Experimental results

compound	static permittivity (measured)
Ga2S3 (γ, 298 K)	7.5
CdSe (constant stress, at 10 kHz, along c, 298 K)	11
Cu2O	7.6
Ag3AsS3 (R3c, proustite, eps11, clamped, at 20 MHz, along a)	14
SiC (6H, at 100 kHz to 1 MHz, in the basal plane, 298 K)	9.7
Ba0.2La4Ti3.2O12.6 (ceramic, microwave frequency)	42
YInO3 (hexagonal, 298 K)	10
La3Ga5.5Nb0.5O14 (Ca3Ga2Ge4O14 type, in the basal plane)	21
BaTiO3 (ceramic, undoped, approximate, 298 K)	1400
RbF (Fm-3m, NaCl structure, 300 K)	6.5
TiO2 (rutile, along a, 298 K)	86
Bi12SiO20 (dc)	56